| Crystal | Eg (eV) |
|---|---|
| GaTe | 1.66 |
| LiGaTe2 | 2.31 |
| Ag2Te | 0.06 |
| CdTe | 1.48 |
| CsCdInTe3 | 1.78 |
| ZnTe | 2.26 |